Q: What melting point has been measured for ThAl (incongruent)?
A: 1318 °C.

Q: What melting point has been measured for Au0.687Ag0.313?
A: 1040 °C.

Q: What melting point has been measured for SrWO4?
A: 1566 °C.

Q: What melting point has been measured for CsBr?
A: 636.9 °C.

Q: What melting point has been measured for RbFe(SeO4)2(H2O)12?
A: 45 °C.

Q: What melting point has been measured for ScB12 (congruent, from assessed provisional phase diagram)?
A: 2040 °C.

Task: give the experimental result for CaTl.
Answer: melting point 970 °C

Task: give the experimental result for TiO2 (in air).
Answer: melting point 1840 °C

Task: give the experimental result for ICl.
Answer: melting point 27.2 °C

Q: What melting point has been measured for KCuCl3?
A: 365 °C.

Q: What melting point has been measured for Cu8GeS6?
A: 980 °C.

Task: give the experimental result for FeO.
Answer: melting point 1425 °C